Laboratory data

- Ga0.955Mn0.045As (film, zincblende, optimized annealed thin film, nominal Mn doping): Curie temperature (lab-measured) 81 K
- Fe (monolayer, one monolayer on W(110), uncoated, approximate): Curie temperature (lab-measured) 210 K
- Tb (hcp): Curie temperature (lab-measured) 221 K
- CuCr2O4 (spinel): Curie temperature (lab-measured) 135 K
- La1.2Sr1.5Ca0.3Mn1.99Cu0.01O7 (I4/mmm, ceramic, Sr3Ti2O7 type, 3D ferromagnetic ordering, zero field cooled): Curie temperature (lab-measured) 44 K
- NiI2(H2O)6 (P-3m1, ordered state with net moment along c, order type not established): Curie temperature (lab-measured) 0.2 K
- CrO2: Curie temperature (lab-measured) 405 K
- MnSi (P213, film, B20, polycrystalline or textured film on Si, thicker than about 30 nm, enhanced above bulk value): Curie temperature (lab-measured) 43 K
- Fe77Cr8B15 (amorphous): Curie temperature (lab-measured) 375 K
- Er (hexagonal, conical ferromagnetic to complex helical antiferromagnetic): Curie temperature (lab-measured) 20 K
- Ag0.5La0.5Fe12O19: Curie temperature (lab-measured) 708 K
- BaFe12O19 (powder): Curie temperature (lab-measured) 728 K